Reported measurements

Experiments find that Na2Mn3Cl8 (R-3m, powder, shorter of two Mn-Cl distances, for Mn-Cl, 300 K) has a bond length of 2.565 Å.
Experiments find that AgTlSe2 (film, hP24, for Se-Se) has a bond length of 2.38 Å.
Experiments find that BeO (P63mc, wurtzite, single apical bond, for Be-O) has a bond length of 1.657 Å.
Experiments find that NaAlSi2O6 (C2/c, jadeite, mean in eightfold M2 polyhedron, for Na-O) has a bond length of 2.469 Å.
Experiments find that MgFeSiO4 (Pnma, olivine, mean of SiO4 tetrahedron, for Si-O) has a bond length of 1.636 Å.
Experiments find that MgBr2 (CdX2 type, for Mg-Br) has a bond length of 2.735 Å.
Experiments find that TcOF4 (shorter bridging Tc-F bond, for Tc-F) has a bond length of 1.89 Å.
Experiment gives CrF2 (shortest of three distances, for Cr-F) a bond length of 1.98 Å.
Experiments find that MnF3 (short bonds of Jahn-Teller distorted octahedron, for Mn-F) has a bond length of 1.79 Å.
Experiment gives Li2SiO3 (Cmc21, terminal O, for Si-O) a bond length of 1.59 Å.
Experiments find that AlN (for Al-N) has a bond length of 1.89 Å.
Experiments find that Ti5Te4 (I4/m, Ti5Te4 type, shortest Ti-Ti, octahedron apex to base, for Ti-Ti) has a bond length of 2.95 Å.
Experiment gives ZrO2 (tetragonal, shorter of two Zr-O shells; crystallised in annealed Fe-Zr-B nanocomposite; preliminary analysis, for Zr-O) a bond length of 2.11 Å.
Experiments find that Nd2CuO4 (in-plane, within CuO2 sheet, for Cu-O) has a bond length of 1.973 Å.
Experiments find that Ag2S (acanthite, trigonal Ag site, third bond, for Ag-S) has a bond length of 2.6 Å.
Experiments find that Co3BO5 (Pbam, ludwigite, for B-O) has a bond length of 1.375 Å.
Experiment gives RuSe2 (pyrite, for Ru-Se) a bond length of 2.47 Å.
Experiment gives Cs3Mo2Cl9 (for Mo-Mo) a bond length of 2.66 Å.
Experiment gives Rb2NaFeF6 (Fm-3m, elpasolite, for Fe-F) a bond length of 1.939 Å.
Experiments find that Cs2GeP4O13 (P-1, Cs2TiP4O13 type, P2 site, shortest (terminal) bond, for P-O) has a bond length of 1.468 Å.
Experiments find that KCu2(H3O2)(SO4)2 (C2/m, shorter of two distances, for O-H) has a bond length of 0.98 Å.
Experiments find that Ce2O3 (La2O3 type, mean M-O distance, seven-coordinate metal, for Ce-O) has a bond length of 2.505 Å.
Experiment gives MgSiO3 (R-3, ilmenite type, shorter of two distances, for Mg-O) a bond length of 1.99 Å.
Experiments find that BaSe2 (C2/c, ThC2 type, for Se-Se) has a bond length of 2.4 Å.
Experiments find that LiGaS2 (Pna21, β-NaFeO2 type, shortest of four, for Li-S) has a bond length of 2.29 Å.
Experiments find that Zn3(VO4)2(H2O)3 (P-6, for Zn-O) has a bond length of 1.989 Å.
Experiment gives GaSe (δ (4H), for Ga-Ga) a bond length of 2.46 Å.
Experiments find that Ag (fcc, for Ag-Ag) has a bond length of 2.88 Å.
Experiments find that Xe (Fm-3m, fcc, extrapolated to 0 K, for Xe-Xe) has a bond length of 4.35 Å.
Experiments find that CsN3 (I4/mcm, for N-N) has a bond length of 1.15 Å.
Experiments find that KNO3 (II, uncorrected for thermal motion, for K-O, 298 K) has a bond length of 2.828 Å.
Experiments find that MnF3 (C2/c, monoclinic, shortest of three Mn-F distances (Jahn-Teller distorted), for Mn-F) has a bond length of 1.79 Å.